Fe3W3N (polycrystal, eta-6 carbide type, 5 K) | measured | saturation moment per atom 0.326 μB
Y2Fe17C2.5 (P63/mmc, Th2Ni17 type, C content approximate, 4.2 K) | measured | saturation moment per atom 1.67 μB
Lu2Fe17C2.5 (P63/mmc, Th2Ni17 type, C content approximate, 4.2 K) | measured | saturation moment per atom 1.69 μB
UGa2 (P6/mmm, AlB2 type) | measured | saturation moment per atom 0.903 μB
Ni (cubic) | measured | saturation moment per atom 0.62 μB
Mg0.25Mn1.75Sn0.875Ge0.125O4 (spinel, 0 K) | measured | saturation moment per atom 0.11 μB
Pd2MnGe (Fm-3m, L2_1, additional phase present) | measured | saturation moment per atom 0.8 μB
Gd (α, at ~0 K, easy axis 30° to c) | measured | saturation moment per atom 7.63 μB
Tb (α', along b, 0 K) | measured | saturation moment per atom 9.34 μB
UCoGe (approximate, spontaneous, extrapolated to zero field, well below superconducting transition) | measured | saturation moment per atom 0.013 μB
PrCo2B2 | measured | saturation moment per atom 0.6 μB
NdCo8.4Mn3.6 (I4/mmm, ThMn12 type, spontaneous magnetization, 4.2 K) | measured | saturation moment per atom 0.8585 μB